compound	thermal conductivity (measured) [W/(m K)]
TiB2 (ceramic, hot pressed, 298 K)	64.5
Y2O3 (cubic, 373 K)	14
C (graphite, pyrolytic graphite, along c, 250 K)	11.6
Au (fcc)	301
ThO2 (ceramic, rough guide value, 373 K)	10
Nd2S3 (α, approximate, 300 K)	2.26
Gd3Sc2Ga3O12 (Ia-3d, garnet, Cr and Nd co-doped laser crystal)	6
Be2C (ceramic, pressed and sintered, in argon, density 2.2 g/cm3, 300 K)	32
LiH (solid)	10.54
TiO2 (not direction-resolved, 250 K)	9.3
Ni (293 K)	85
Gd2Zr2O7 (ceramic, undoped)	1.4